Gap
- Y4Si3S12: 2.5 eV
- thallous sulfide: 1.2 eV